Experimental results

compound & method & reflectance [%] \\
\hline
Al (film, at 650 nm) & experiment & 91 \\
Mn7SiO12 (I41/acd, at 465 nm, braunite, polished section, along c) & experiment & 22 \\
CoAs3 (at 589 nm, skutterudite) & experiment & 54 \\
Mo (at 10600 nm, listed for 9-11 um band) & experiment & 94 \\
HgTe (coloradoite, green light, in air) & experiment & 34 \\
Cu (at 155 nm) & experiment & 21 \\
Mo (at 10000 nm, polished, converted from hemispherical illumination, 5° viewing, 298 K) & experiment & 95 \\
Te (polycrystal, at 551 nm, native tellurium, polished section, in air) & experiment & 63 \\